Values from experiment

By experiment, one obtains for CdSe (P63mc, wurtzite) an electron mass of 0.12 m_e.
Measurements on ZnO (n-type, approximate value) yield an electron mass of 0.27 m_e.
Measurements on InP (central valley) yield an electron mass of 0.078 m_e.
By experiment, one obtains for InSb (4e+18 carriers per cm³, n-type, optical mass at high carrier concentration, raised by nonparabolicity, 298 K) an electron mass of 0.041 m_e.